compound	activation energy of diffusion (measured) [eV]
ZnS (for S, 1013 to 1373 K)	2.2